Laboratory data

[measured] KCl (at audio frequency, 293 K): static permittivity = 5.03
[measured] SiO2 (amorphous, typical value, low audio frequency, 298 K): static permittivity = 3.8
[measured] AlN (microwave): static permittivity = 8.8
[measured] BaTiO3 (at 3 GHz, depends on field strength): static permittivity = 600
[measured] Pb(In0.075Mg0.1833Nb0.4417Ti0.3)O3 (Mn-doped): static permittivity = 526
[measured] C (Fd-3m, diamond, 298 K): static permittivity = 5.7
[measured] LiBr (Fm-3m, NaCl structure, 300 K): static permittivity = 13.28
[measured] Al2O3 (ceramic, 99.5% alumina, approximate value): static permittivity = 9.6
[measured] AlP (298 K): static permittivity = 9
[measured] Ba4Sm8.667Li2Ti18O54 (ceramic, microwave frequency): static permittivity = 92.7
[measured] BeO (ceramic, at 1 MHz, 99.5% purity, 773 K): static permittivity = 7
[measured] NaCl (temperature doubtful, printed as about 20 K): static permittivity = 5.8
[measured] Ba3Ni0.6Zn0.4Nb2O9 (ceramic, microwave frequency, Pechini-method powder): static permittivity = 36
[measured] GaAs (microwave, resistivity 10^7 ohm cm): static permittivity = 12.3
[measured] SiO2 (amorphous, glass, at 10 GHz, 293 K): static permittivity = 3.82
[measured] Al2O3 (film, approximate, at 1 MHz, 15.78 nm ALD film on Si with native SiO2, oxygen-rich): static permittivity = 10
[measured] Ca4.35Mg0.65Nb2TiO12 (ceramic, at microwave frequencies): static permittivity = 41
[measured] SrNb2O6 (ceramic, microwave frequency): static permittivity = 20.1
[measured] BaTiO3 (approximate, highly temperature-sensitive, 298 K): static permittivity = 1200
[measured] BaTiO3 (approximate, low frequency, 298 K): static permittivity = 5000
[measured] SiO2 (α-quartz, constant strain (clamped), along c): static permittivity = 4.628
[measured] SiO2 (amorphous, fused silica, 293 K): static permittivity = 4.2
[measured] CdS (P63mc, wurtzite, clamped, in the basal plane): static permittivity = 8
[measured] Sm0.3Y0.7TiNbO6 (ceramic, at microwave frequency): static permittivity = 20